Values from experiment

EuRh2Ge2 by measurement -> magnetic order antiferromagnetic
Bi0.9Ba0.1Fe0.9Mn0.1O3 (rhombohedral, mechanosynthesis, 1 um grains) by measurement -> magnetic order antiferromagnetic
Mn5Si3 (hexagonal, sinusoidal) by measurement -> magnetic order antiferromagnetic
KMnCl3 (Pnma, orthorhombic, helical) by measurement -> magnetic order antiferromagnetic
LaMnAsO (P4/nmm, ZrCuSiAs type, checkerboard type) by measurement -> magnetic order antiferromagnetic
FePt3 (ordered phase) by measurement -> magnetic order antiferromagnetic
LiCrO2 (R-3m, ordered NaCl type, double-k 120 degree structure) by measurement -> magnetic order antiferromagnetic
Fe2O3 (hematite, canted above the Morin transition) by measurement -> magnetic order antiferromagnetic
LaMnO3 (A-type, insulator) by measurement -> magnetic order antiferromagnetic
Rh2FeSb by measurement -> magnetic order ferromagnetic
EuS0.9895Cl0.0105 (Fm-3m, rock-salt) by measurement -> magnetic order ferromagnetic
TiFe0.45Co0.55 by measurement -> magnetic order ferromagnetic
DyBa2Cu3O7 by measurement -> magnetic order antiferromagnetic
CeRhSi3 (I4mm, BaNiSn3 type, incommensurate longitudinal spin-density wave) by measurement -> magnetic order antiferromagnetic
CaMnO3 (G-type, insulating) by measurement -> magnetic order antiferromagnetic
Ti0.75Fe0.1Co0.15O2 (monolayer, exfoliated titania nanosheets, at room temperature, 298 K) by measurement -> magnetic order ferromagnetic
KMnF3 (perovskite, canted below 81 K) by measurement -> magnetic order antiferromagnetic
MnS (cubic) by measurement -> magnetic order antiferromagnetic
NiMnSb (C1b) by measurement -> magnetic order ferromagnetic
MnPS3 (monolayer) by measurement -> magnetic order antiferromagnetic
ZnFe2O4 (Fd-3m, normal spinel, below 10 K) by measurement -> magnetic order antiferromagnetic
Ni53Mn23.5Ga23.5 (polycrystal, 7M modulated martensite) by measurement -> magnetic order ferromagnetic
FeO by measurement -> magnetic order antiferromagnetic
EuAl2Ge2 (P-3m1, CaAl2Si2 type) by measurement -> magnetic order antiferromagnetic
CsMnBr3 (P63/mmc, stacked triangular lattice) by measurement -> magnetic order antiferromagnetic
Sm0.15Ca0.85MnO3 (P21/m, ceramic, monoclinic perovskite, C-type majority phase (95%)) by measurement -> magnetic order antiferromagnetic
Mn5Ge2 (hexagonal, B8_2 type, high-temperature phase) by measurement -> magnetic order antiferromagnetic
FeMnAs (P4/nmm, tetragonal) by measurement -> magnetic order antiferromagnetic
BaFe12O19 (P63/mmc, magnetoplumbite) by measurement -> magnetic order ferrimagnetic
Fe2O3 (α, 77 K) by measurement -> magnetic order antiferromagnetic
NiMnSb (Heusler) by measurement -> magnetic order ferromagnetic
CrSe by measurement -> magnetic order antiferromagnetic